Experimental results

[experimental] Pd: thermal conductivity = 75.5 W/(m K)
[experimental] Na2HPO4(H2O)12: thermal conductivity = 0.51 W/(m K)
[experimental] Sn (polycrystal, white, 100 K): thermal conductivity = 82 W/(m K)
[experimental] Pb0.96Cd0.04Se (polycrystal, total, n-type, 1% Sb doped, 873 K): thermal conductivity = 0.82 W/(m K)
[experimental] BeO (ceramic, hot pressed, bulk density 2.97 g/cm3, 366 K): thermal conductivity = 180 W/(m K)
[experimental] Au (373 K): thermal conductivity = 293 W/(m K)
[experimental] LiF (Fm-3m, rocksalt, 500 K): thermal conductivity = 7.1 W/(m K)
[experimental] NiTi (austenite): thermal conductivity = 18 W/(m K)
[experimental] Cu (500 K): thermal conductivity = 385.4 W/(m K)
[experimental] Cu (373 K): thermal conductivity = 377.4 W/(m K)
[experimental] U (273 to 373 K): thermal conductivity = 29.3 W/(m K)
[experimental] Zr0.5Nb0.5C (cubic, 300 to 700 K): thermal conductivity = 25 W/(m K)
[experimental] Be (73 K): thermal conductivity = 1997 W/(m K)
[experimental] BeO (P63mc, wurtzite): thermal conductivity = 309.34 W/(m K)
[experimental] ZnGeAs2 (298 K): thermal conductivity = 11.3 W/(m K)
[experimental] SiC (ceramic, hot-pressed with BeO additive, 298 K): thermal conductivity = 270 W/(m K)